Values from experiment

YbCo2Ge2 (for Yb) | measured | effective paramagnetic moment 4.69 μB
K5Zr(CN)5 (for Zr, 298 K) | measured | effective paramagnetic moment 2.69 μB
Eu (powder, from Curie-Weiss region at higher temperatures, for Eu) | measured | effective paramagnetic moment 8.3 μB
TmCo2Ge2 (I4/mmm, for Tm) | measured | effective paramagnetic moment 5.89 μB
KO3 (per O3- ion, for O) | measured | effective paramagnetic moment 1.63 μB
Sr2IrO4 (I41/acd, polycrystal, measured in 10 kOe, for Ir) | measured | effective paramagnetic moment 0.56 μB
CeIrSi3 (BaNiSn3 type, for Ce) | measured | effective paramagnetic moment 2.59 μB
Tm (apparent moment at ordinary temperatures, for Tm) | measured | effective paramagnetic moment 7.6 μB
Al11Mn4 (δ, for Mn) | measured | effective paramagnetic moment 0.63 μB
ErNi2P2 (for Er) | measured | effective paramagnetic moment 9.38 μB
CeAl2 (Fd-3m, C15, for Ce) | measured | effective paramagnetic moment 2.54 μB
Na3RhF7 (at room temperature, for Rh, 298 K) | measured | effective paramagnetic moment 1.74 μB